GaAs (2e+18 carriers per cm³, n-type starting material, excess As pressure, for Sn, 1123 to 1373 K) by measurement -> diffusion prefactor D0 9.43e-08 cm²/s
Ta (combined data from several sources, for C, 463 to 2953 K) by measurement -> diffusion prefactor D0 0.0067 cm²/s